Reported measurements

Researchers measured SiC (P63mc, (0001) face, 6H, n-type, with Au) and found that its Schottky barrier for electrons is 1.4 eV. Researchers measured InP ((100) face, n-type, in situ cleaned surface, from surface Fermi level, with Au, 298 K) and found that its Schottky barrier for electrons is 0.65 eV. When GaP (n-type, chemically etched, heated to 120 C in vacuum before metallisation, with Au, 300 K) is measured, the Schottky barrier for electrons is 1.2 eV. When Si (n-type Si, with PtSi) is measured, the Schottky barrier for electrons is 0.85 eV. Researchers measured GaN (chemically cleaned, air-exposed surface, with Pd) and found that its Schottky barrier for electrons is 0.94 eV. Researchers measured GaN (n-type, chemically cleaned, air-exposed, with Pd) and found that its Schottky barrier for electrons is 1.9 eV. Researchers measured SiC (P63mc, (0001) face, 4H, n-type, as-deposited contact, with Mo) and found that its Schottky barrier for electrons is 1 eV. Researchers measured Si (typical value, n-type, with Au) and found that its Schottky barrier for electrons is 0.8 eV. Researchers measured Si (n-type, with Au, 300 K) and found that its Schottky barrier for electrons is 0.8 eV. Researchers measured Ge (n-type, with Pb) and found that its Schottky barrier for electrons is 0.56 eV. Researchers measured GaAs ((100) face, n-type, CE surface, with Ag, 300 K) and found that its Schottky barrier for electrons is 0.82 eV. Researchers measured Si (n-type Si, lowest reported value, with ErSi2) and found that its Schottky barrier for electrons is 0.27 eV. When Ga2O3 (C2/m, 1e+16 carriers per cm³, β, n-type, ideality factor 1.0, with Pt) is measured, the Schottky barrier for electrons is 1.1 eV. When ZnO (n-type, highest reported value, with In, 300 K) is measured, the Schottky barrier for electrons is 0.3 eV. When Si (n-type, lightly doped, with PtSi) is measured, the Schottky barrier for electrons is 0.85 eV. Researchers measured AgGaSe2 (effective, ideality factor 1.6, with Ni) and found that its Schottky barrier for electrons is 0.49 eV.